Measured properties

CdS (film, chemical bath film, annealed in H2, UV-visible transmission) | experimental | optical gap 2.34 eV
SnO2 (film, 1.3e+20 carriers per cm³, ALD film grown with O2, n-type, Burstein-Moss shifted) | experimental | optical gap 3.54 eV
ZnS (P63mc, wurtzite, optical absorption edge, in the basal plane) | experimental | optical gap 3.69 eV
Fe2O3 (film, α, indirect, undoped nanorod array film, UV-visible absorption) | experimental | optical gap 2.15 eV
Ge2Sb2Te5 (amorphous, film, as-deposited, optical absorption) | experimental | optical gap 0.7 eV
ZnO (film, seed layer, direct allowed Tauc plot, UV-Vis Tauc plot) | experimental | optical gap 3.22 eV
TiO2 (P42/mnm, powder, rutile, diffuse reflectance) | experimental | optical gap 2.98 eV
SmTaO4 (monoclinic, diffuse reflectance) | experimental | optical gap 3.68 eV
Sb2S3 (film, orthorhombic, N2 plasma treated 15 min, nanocrystalline, direct-transition plot, Tauc plot) | experimental | optical gap 1.85 eV
TiO2 (P42/mnm, rutile, widely observed value) | experimental | optical gap 3.0 eV
BiOI (powder, hierarchical microcrystals of nanoplates, 21 nm primary particles, diffuse reflectance) | experimental | optical gap 2.01 eV
LiSrBO3 (powder, Gd-doped phosphor study, sol-gel, diffuse reflectance) | experimental | optical gap 5.81 eV
EuTe (Fm-3m, NaCl type, onset of absorption, approximate, bulk powder or single crystal, optical absorption) | experimental | optical gap 2.0 eV
SrCu2O2 (film, 6.1e+17 carriers per cm³, K-doped, p-type, 298 K) | experimental | optical gap 3.3 eV
Cu2Se (optical) | experimental | optical gap 1.23 eV
Bi2Te3 (infrared absorption edge, 293 K) | experimental | optical gap 0.13 eV
TiO2 (I41/amd, film, anatase, on quartz, annealed in air at 700 °C, optical transmission and reflection) | experimental | optical gap 3.44 eV
Si (amorphous, film, hydrogenated a-Si:H, bulk-like film) | experimental | optical gap 1.73 eV
Si (amorphous, film, hydrogenated a-Si:H, glow-discharge deposited at 90 C) | experimental | optical gap 2.05 eV
NiO (film, sputtered at 19.4% O2, annealed in oxygen at 400 C, optical transmission) | experimental | optical gap 3.84 eV
Ta2O5 (film, on Ta electrode, photocurrent spectrum) | experimental | optical gap 4.3 eV
FePSe3 (R-3, rhombohedral) | experimental | optical gap 1.3 eV
HfTiO4 (film, orthorhombic, annealed, indirect allowed transition, XPS Hf:Ti 0.38:0.62, optical absorption) | experimental | optical gap 3.42 eV
InAs (F-43m, zincblende, 300 K) | experimental | optical gap 0.33 eV